Measured properties

- NiSb (P63/mmc, breithauptite, NiAs type): unit cell (measured) c = 5.133 Å